Values from experiment

According to lab measurements, Ti0.824Fe0.176 (β, relative to α-Fe; 20 wt% Fe, homogenized, for Fe, 298 K) has an isomer shift of -0.17 mm/s.